In the laboratory, HoCo12B6 (R-3m, for Ho, 1.5 K) shows an ordered moment of 8.89 μB.

According to lab measurements, NpN (for Np) has an ordered moment of 1.4 μB.

In the laboratory, LaMnO3 (Pnma, orthorhombic perovskite, for Mn) shows an ordered moment of 3.49 μB.

In the laboratory, CeCu2Si2 (I4/mmm, ThCr2Si2 type, A-type, slight Si excess, spin-density wave, approximate, for Ce) shows an ordered moment of 0.1 μB.

In the laboratory, NpFe2 (Fd-3m, C15 cubic Laves, for Np) shows an ordered moment of 1.09 μB.

According to lab measurements, UGa3 (magnetically ordered state, for U) has an ordered moment of 0.9 μB.

In the laboratory, Nd2Fe12Si2BH1.9 (P42/mnm, 16k2 site, for Fe, 2 K) shows an ordered moment of 2.5 μB.

According to lab measurements, SrFeO3 (Pm-3m, cubic perovskite, spiral order, near-stoichiometric oxygen, for Fe) has an ordered moment of 2.7 μB.

According to lab measurements, TbCo2Fe2B (1a site, for Tb, 2 K) has an ordered moment of 7.8 μB.

In the laboratory, CeTiO3 (Pnma, orthorhombic, for Ti, 81 K) shows an ordered moment of 0.36 μB.

According to lab measurements, K2ReCl6 (for Re) has an ordered moment of 2.7 μB.

In the laboratory, U3As4 (I-43d, Th3P4 type, for U) shows an ordered moment of 1.71 μB.

In the laboratory, LaOFeAs (spin density wave state, for Fe) shows an ordered moment of 0.63 μB.

In the laboratory, MnPd (for Mn) shows an ordered moment of 4.4 μB.

According to lab measurements, Ni3Mn (atomically ordered, for Ni) has an ordered moment of 0.3 μB.

In the laboratory, NpFe2 (Fd-3m, MgCu2 type, for Np) shows an ordered moment of 1 μB.